Measured properties

MnDy4Se7 | experimental | density 6.9 g/cm³
Bi (given as specific gravity) | experimental | density 9.8 g/cm³
H3PO4 (195 K) | experimental | density 2 g/cm³
Ca2B5O8(OH)2Cl (hilgardite, triclinic) | experimental | density 2.7 g/cm³
NaAl11O17 (P63/mmc, β-Al2O3, 298 K) | experimental | density 3.3 g/cm³
YMn2Ge2 (I4/mmm, powder, ThCr2Si2 type, from lattice constants, 293 K) | experimental | density 6.6 g/cm³
MgCO3(H2O)5 (P21/m, lansfordite, X-ray density from cell) | experimental | density 1.7 g/cm³
V2O3 (karelianite) | experimental | density 5 g/cm³
YCo5 (approximate) | experimental | density 7.7 g/cm³
Bi0.34Pb0.66Sc0.34Ti0.66O3 (tetragonal perovskite) | experimental | density 7.5 g/cm³
CuSO4(H2O)5 (triclinic, 298 K) | experimental | density 2.3 g/cm³
AgNO3 (293 to 298 K) | experimental | density 4.3 g/cm³
TiC0.59N0.31 (Fm-3m, polycrystal, NaCl type) | experimental | density 4.9 g/cm³
Na2Co(SCN)4(H2O)8 (julienite) | experimental | density 1.6 g/cm³
La2S3 | experimental | density 5 g/cm³
YBa2Cu3O7 | experimental | density 6.3 g/cm³
Sb2O3 | experimental | density 5.8 g/cm³
SiO2 (P3121, quartz (low)) | experimental | density 2.7 g/cm³
ZrO2 (ceramic, partially stabilised, >97% pure) | experimental | density 6 g/cm³
Ca2Mg5Si8O22(OH)2 (C2/m, tremolite) | experimental | density 2.9 g/cm³
Sb2VO5 (stibivanite) | experimental | density 5.1 g/cm³
Sn (β (white tin, tetragonal)) | experimental | density 7.3 g/cm³
Na0.2Ca0.8Al1.8Si2.2O8 (bytownite, specific gravity) | experimental | density 2.7 g/cm³
Pb2As2S5 (dufrénoysite, natural mineral, specific gravity) | experimental | density 5.5 g/cm³